[experimental] CrSi2 (density-of-states): electron mass = 12 m_e
[experimental] GaAs (Gamma valley): electron mass = 0.0665 m_e
[experimental] Si (longitudinal): electron mass = 0.91 m_e
[experimental] SiC (P63mc, 4H, conductivity): electron mass = 0.36 m_e
[experimental] SiC (R3m, 15R, n-type, 1E18-1E19 cm-3, transverse, 300 K): electron mass = 0.28 m_e
[experimental] ZnS (F-43m, zincblende, average mass at zone centre): electron mass = 0.34 m_e
[experimental] BaSnO3 (film, La-doped, epitaxial on (001) SrTiO3, from thermopower vs carrier density, 298 K): electron mass = 0.4 m_e
[experimental] GaP (average mass, 298 K): electron mass = 0.35 m_e
[experimental] Si (diamond, transverse): electron mass = 0.19 m_e
[experimental] PbS (fcc, longitudinal): electron mass = 0.104 m_e
[experimental] PbSe (halite, density-of-states): electron mass = 0.3 m_e
[experimental] CdSe (along c): electron mass = 0.12 m_e
[experimental] Bi2Te3 (R-3m, trigonal): electron mass = 0.27 m_e
[experimental] InAs (conductivity (motion) effective mass): electron mass = 0.023 m_e
[experimental] Ge (Fd-3m, diamond, transverse, 300 K): electron mass = 0.082 m_e
[experimental] CuBr (F-43m): electron mass = 0.28 m_e